Values from experiment

Measurements on Au (for Au) yield a vacancy formation energy of 0.9787 eV.

Measurements on Cu (1023 to 1323 K) yield a vacancy formation energy of 1.27 eV.

Measurements on Au (for Au) yield a vacancy formation energy of 0.97 eV.

Measurements on Au (fcc, monovacancy) yield a vacancy formation energy of 0.97 eV.

Measurements on Mo (recommended value, approximate) yield a vacancy formation energy of 3.2 eV.

By experiment, one obtains for Nb (Im-3m, bcc) a vacancy formation energy of 2.5 eV.

By experiment, one obtains for U (polycrystal, depleted uranium, vacancy formation enthalpy, as-received sample with oxide surface) a vacancy formation energy of 1.6 eV.

By experiment, one obtains for Cu a vacancy formation energy of 1.24 eV.

By experiment, one obtains for Cu (average of experimental values) a vacancy formation energy of 1.15 eV.

By experiment, one obtains for TiO2 (doubly ionised vacancy, oxygen released as 1/2 O2 gas, for O) a vacancy formation energy of 4.8 eV.

Measurements on Mg (P63/mmc, hcp) yield a vacancy formation energy of 0.89 eV.

Measurements on Au (monovacancy) yield a vacancy formation energy of 0.95 eV.

Measurements on Ta yield a vacancy formation energy of 3.1 eV.

By experiment, one obtains for Al (Fm-3m, fcc) a vacancy formation energy of 0.68 eV.

Measurements on SiC (P63mc, 4H, approximate, Arrhenius slope of equilibrium vacancy concentration, for C) yield a vacancy formation energy of 5.8 eV.

By experiment, one obtains for Ar (solid) a vacancy formation energy of 0.052 eV.

By experiment, one obtains for Al (for Al) a vacancy formation energy of 0.65 eV.

By experiment, one obtains for Sn (monovacancy, trapping model analysis, limited temperature range) a vacancy formation energy of 0.5 eV.

By experiment, one obtains for Cu (assuming formation entropy 1.5k) a vacancy formation energy of 1.17 eV.

Measurements on Pt yield a vacancy formation energy of 1.23 eV.

Measurements on Au (fcc) yield a vacancy formation energy of 0.9 eV.

Measurements on Nb yield a vacancy formation energy of 2.65 eV.

Measurements on Fe3Si (Fm-3m, DO3, approximate, formation enthalpy, Fe sublattice, for Fe) yield a vacancy formation energy of 0.75 eV.

By experiment, one obtains for Fe79Si21 (Fm-3m, DO3, approximate value, Fe sublattice, for Fe) a vacancy formation energy of 1.1 eV.

Measurements on Au (fcc, mono-vacancy, room-temperature value, corrected for di-vacancies, 298 K) yield a vacancy formation energy of 0.87 eV.

Measurements on Ag (monovacancy, trapping model analysis) yield a vacancy formation energy of 1.16 eV.

Measurements on V (Im-3m, bcc) yield a vacancy formation energy of 2.1 eV.

By experiment, one obtains for Fe76.3Al23.7 (DO3, B2, A2, effective value) a vacancy formation energy of 1.18 eV.